| compound | melting point [K], measured |
|---|---|
| BCl3 | 165.16 |
| Cs3Sb | 998 |
| ZrC (Fm-3m, rock salt (B1), maximum over the carbon-deficient composition range) | 3690 |
| WC (P-6m2, hexagonal WC type) | 3130 |
| NaNO3 (β) | 579.2 |
| Zn3(PO4)2 | 1333 |
| LaPO4 | 2323 |
| CrI2 | 1129 |
| B2H6 | 108.3 |
| Sn3As2 | 870 |
| O2 (solid, triple point) | 54.351 |
| Ar (solid) | 83.6 |
| Ag2SO4 | 925.15 |
| CuInS2 | 1300 |
| Tl (β) | 573 |
| Ho2O3 (H-type hexagonal, recommended value) | 2688 |
| Al2O3 | 2327 |
| CaSiO3 | 1803 |
| H6TeO6 | 409.15 |
| ZrF4 | 1176 |
| AlAs (F-43m, zincblende) | 2010 |
| Al6Si2O13 (mullite, incongruent) | 2103 |
| Se | 490.2 |
| Ta (bcc) | 3271 |
| LiAlSiO4 (incongruent) | 1670 |
| Ca (bcc) | 1115 |
| Zn (triple point) | 692.65 |
| Y2O3 (distorted CaF2 type) | 2706 |
| Al2O3 (in vacuum, tungsten container, 0.0224% impurities) | 2324 |
| CaAl2Si2O8 | 1820 |
| PFCl2 | 129 |
| ZrC0.82 (Fm-3m, B1 (NaCl)) | 3710 |